Values from experiment

[experimental] ZrO2 (film, ALD film on 4H-SiC trench structure): breakdown field = 3.76 MV/cm
[experimental] Ga2O3 (film, thermally oxidized layer): breakdown field = 0.65 MV/cm
[experimental] AlN (ceramic, 99.8% pure): breakdown field = 0.15 MV/cm
[experimental] KI (static (DC) field): breakdown field = 0.57 MV/cm
[experimental] AlAs (maximum reported value, 300 K): breakdown field = 0.6 MV/cm
[experimental] Ga2O3 (film, β, 42 nm oxide grown on p-GaN by bias-assisted photoelectrochemical oxidation, annealed at 700 C in O2, accumulation bias, 298 K): breakdown field = 3.7 MV/cm
[experimental] GaP (F-43m, zincblende, approximate, 298 K): breakdown field = 0.5 MV/cm
[experimental] SiO2 (amorphous, film, plasma oxide grown at 500 C): breakdown field = 4.8 MV/cm